Experimental results

## La0.8Ba0.2Mn0.8Fe0.2O3
Lab-measured results
Curie temperature: 125 K

## EuO (Fm-3m, NaCl type)
Lab-measured results
Curie temperature: 68 K

## EuCr0.5Ta0.5O3 (perovskite)
Lab-measured results
Curie temperature: 26 K

## TmTiO3 (ferrimagnetic, collinear)
Lab-measured results
Curie temperature: 58 K

## Fe3Si (Fm-3m, D0_3)
Lab-measured results
Curie temperature: 850 K

## La2NiMnO6 (ceramic, double perovskite)
Lab-measured results
Curie temperature: 280 K

## LiNiO2
Lab-measured results
Curie temperature: 6 K

## Er (antiferromagnetic to ferromagnetic on cooling)
Lab-measured results
Curie temperature: 19.6 K

## Ho2Fe14BH3.1
Lab-measured results
Curie temperature: 670 K

## Fe3C (cementite, approximate)
Lab-measured results
Curie temperature: 480 K

## EuO
Lab-measured results
Curie temperature: 69.594 K

## Eu2.5Ca0.5Si0.5Fe4.5O12 (Ia-3d, film, garnet, nominal composition, LPE film)
Lab-measured results
Curie temperature: 530 K

## RhNiMnSn (Fm-3m, L2_1 Heusler)
Lab-measured results
Curie temperature: 327 K

## Mn1.075Sb (P63/mmc, NiAs type)
Lab-measured results
Curie temperature: 516 K

## CrSBr (monolayer, FeOCl type)
Lab-measured results
Curie temperature: 146 K

## MnFe2O4
Lab-measured results
Curie temperature: 552.5 K

## Sr0.9Sm0.1Fe10Al2O19 (P63/mmc, M-type hexaferrite)
Lab-measured results
Curie temperature: 617 K

## Ni (approximate)
Lab-measured results
Curie temperature: 630 K

## GdN
Lab-measured results
Curie temperature: 70 K

## Gd0.73Mg0.27 (amorphous)
Lab-measured results
Curie temperature: 130 K

## Dy (screw to ferromagnetic transition)
Lab-measured results
Curie temperature: 87 K

## Fe3B (orthorhombic, crystallized from Fe80B20 glass)
Lab-measured results
Curie temperature: 820 K

## Gd (P63/mmc, hcp)
Lab-measured results
Curie temperature: 291.8 K

## Ga0.80Fe1.20O3
Lab-measured results
Curie temperature: 305 K

## LaCoO3 (film, weakly strained epitaxial film on LSAT(111))
Lab-measured results
Curie temperature: 24 K

## La0.67Ba0.33MnO3
Lab-measured results
Curie temperature: 345 K

## TiCr2Te4
Lab-measured results
Curie temperature: 214 K

## La0.67Ca0.33MnO3 (sintered at 600 °C, polymeric precursor route)
Lab-measured results
Curie temperature: 241.3 K

## Sm3Fe24.0Cr5.0 (C2/m, powder)
Lab-measured results
Curie temperature: 424 K

## FePt (bulk)
Lab-measured results
Curie temperature: 750 K

## CrNb3Se6
Lab-measured results
Curie temperature: 105 K

## TbCo4B
Lab-measured results
Curie temperature: 458 K